| Crystal | Eg (eV) |
|---|---|
| CrAs | 0 |
| AsI3 | 2.08 |
| LaRu4As12 | 0 |
| SrCsFe4As4 | 0 |